Values from experiment

composition, source, reflectance [%]
"Bi3Te2S (P-3m1, at 580 nm, sulphotsumoite, R2, higher of two polarised values)", experimental, 58
"TlSb4.36As0.64S8 (P21/c, at 400 nm, parapierrotite, R1, lower polarised reflectance)", experimental, 31.7
"Ti (film, at 630 nm, vapour-deposited on aluminium foil, 80-100 nm thick, read from smooth curve, 298 K)", experimental, 48.4
"NiAs2 (pararammelsbergite, white light, natural mineral, mean value)", experimental, 61
"Pb9Sb22S42 (P63, at 400 nm, zinkenite, R2, higher of anisotropic pair)", experimental, 44.2
Au (at 540 nm), experimental, 63
Sb (at 9000 nm), experimental, 72
"MgAl2O4 (Fd-3m, at 546 nm, spinel)", experimental, 6.8
Cr (at 546 nm), experimental, 48.2
"Pb (at 700 nm, polished surface, 293 K)", experimental, 67.5
"Au (at 550 nm, fcc)", experimental, 81.6
"ZnS (F-43m, at 22000 nm, zincblende)", experimental, 7.2
"Cu (film, at 2000 nm)", experimental, 98.6
"Fe (at 600 nm, mainly polished surfaces, 298 K)", experimental, 57
"C (at 546 nm, graphite, apparent extraordinary reflectance Re', polished mineral section, along c)", experimental, 6.2
"Ag (at 589.3 nm, derived from measured optical constants)", experimental, 95